Experimental results

compound	elastic constant C13 (measured) [GPa]
Mg (P63/mmc, hcp, 240 K)	21.55
Ru (P63/mmc, hcp, adiabatic, 298 K)	168.2
PbMoO4 (tetragonal 4/m)	52.8
Li2SO4(H2O) (293 K)	17.3
SiO2 (α-quartz, constant electric field)	11.91
(NH4)2SO4	15.7
BaSO4 (barite, 298 K)	33.6
Zr (hexagonal, adiabatic, 298 K)	65.3
Ag3AsS3 (R3c, proustite)	30.4
H2O (ice I, hexagonal, adiabatic)	5.9
C (graphite, 293 K)	15
AgI (β, constant electric field, 298 K)	19.6